Measured properties

SiC (P63mc, film, 4H, acceptor level, Z1/2 centre, for C vacancy) was studied experimentally, and its defect level below the conduction band equals 0.63 eV.
SrF2 (divalent rare-earth ion, photoionization threshold, for Tm, 77 K) was studied experimentally, and its defect level below the conduction band equals 2.3 eV.
As measured, Si (substitutional Pt, for Pt) is found to have a defect level below the conduction band of 0.23 eV.
SiC (donor, about 1e19 donors per cm3, for N) was studied experimentally, and its defect level below the conduction band equals 0.08 eV.
Ge (acceptor, (2-/-) transition, activation enthalpy of electron trap, for vacancy-oxygen complex (VO)) was studied experimentally, and its defect level below the conduction band equals 0.26 eV.
As measured, Cd0.8Zn0.2Te (donor, V_Te+, attributed, for Te vacancy) is found to have a defect level below the conduction band of 1.1 eV.
As measured, SiC (R3m, 33R, donor, heavily doped, nitrogen concentration about 3e18 cm-3, for N) is found to have a defect level below the conduction band of 0.035 eV.
As measured, GaAs (electron trap ED1, n-type, for alpha As(glide-set) dislocation) is found to have a defect level below the conduction band of 0.68 eV.
ZnSe (donor, for Ga) was studied experimentally, and its defect level below the conduction band equals 0.028 eV.
As measured, CdTe (donor, singly ionised Cd_i+, for Cd interstitial) is found to have a defect level below the conduction band of 0.02 eV.
As measured, C (diamond, deep donor, substitutional N, type Ib, for N) is found to have a defect level below the conduction band of 1.7 eV.
As measured, SiC (R3m, 15R, donor, heavily doped, nitrogen concentration about 3e18 cm-3, for N) is found to have a defect level below the conduction band of 0.032 eV.
As measured, Si (donor, interstitial Cr, n-type, for Cr) is found to have a defect level below the conduction band of 0.23 eV.
As measured, Si (donor, ion-implanted Ge, anneals out at 550 C, for Ge) is found to have a defect level below the conduction band of 0.55 eV.
As measured, C (diamond, donor, charge carrier activation energy, for P) is found to have a defect level below the conduction band of 0.6 eV.
As measured, SiC (R3m, 15R, donor, for N, 100 to 1000 K) is found to have a defect level below the conduction band of 0.04 eV.